Laboratory data

## C (Fd-3m, diamond, natural diamond, high resistivity, approximate value, drift, 300 K)
Experimental results
electron mobility: 2000 cm²/(V s)

## CoSb3 (Im-3, 1e+18 carriers per cm³, skutterudite, n-type, 298 K)
Experimental results
electron mobility: 200 cm²/(V s)